Mg₃Al₂Si₃O₁₂ has a bandgap of approximately 8.7 eV. The accepted value for the bandgap of Ag₆HgSiSe₆ is approximately 1.0 eV.